Values from experiment

[lab-measured] UAs2 (for U): effective paramagnetic moment = 2.94 μB